BaTiO3 (100 Hz to 100 MHz, 298 K) was studied experimentally, and its static permittivity equals 1200.
Al2O3 (film) was studied experimentally, and its static permittivity equals 7.7.
ZnSe (F-43m, zincblende, 300 K) was studied experimentally, and its static permittivity equals 8.4.
As measured, LiNbO3 (in the basal plane) is found to have a static permittivity of 82.9.
ZnO (P63mc, wurtzite, 300 K) was studied experimentally, and its static permittivity equals 8.66.
As measured, BaTiO3 (tetragonal, single-domain, constant stress, along c) is found to have a static permittivity of 129.
As measured, KB5O8(H2O)4 (orthorhombic, clamped, along axis 1) is found to have a static permittivity of 5.5.
Bi12GeO20 (constant stress (unclamped)) was studied experimentally, and its static permittivity equals 40.
Sr2YbNbO6 (ceramic, microwave frequency) was studied experimentally, and its static permittivity equals 31.
SiO2 (amorphous, fused silica, Corning 7940, at 1 kHz, 673 K) was studied experimentally, and its static permittivity equals 4.1.
B (approximate value) was studied experimentally, and its static permittivity equals 12.
As measured, Al2O3 (α, at 10 kHz, along c, 298 K) is found to have a static permittivity of 11.5.
As measured, Al2O3 (ceramic, at 1 MHz, 99.5% purity) is found to have a static permittivity of 9.9.
ZnS (film, evaporated film capacitor) was studied experimentally, and its static permittivity equals 8.2.
KB5O8(H2O)4 (orthorhombic, clamped, along axis 2) was studied experimentally, and its static permittivity equals 4.6.
RbH2AsO4 (tetragonal, point group -42m, clamped, along c) was studied experimentally, and its static permittivity equals 24.
SiO2 (quartz, constant stress) was studied experimentally, and its static permittivity equals 5.
SiC (cubic, from infrared, 298 K) was studied experimentally, and its static permittivity equals 9.72.
As measured, BaTiO3 (ceramic, commercial piezoceramic grade, possibly modified) is found to have a static permittivity of 1150.
As measured, BaTiTa2Nb2O13 (ceramic, at 5.2 GHz) is found to have a static permittivity of 45.
BaTiO3 was studied experimentally, and its static permittivity equals 1900.
As measured, Ba2Sr2Sm2Ti6Ta4O29 (ceramic, microwave frequency) is found to have a static permittivity of 114.
NH4H2PO4 (constant stress (unclamped), in the basal plane) was studied experimentally, and its static permittivity equals 56.
GaAs (microwave substrate) was studied experimentally, and its static permittivity equals 12.9.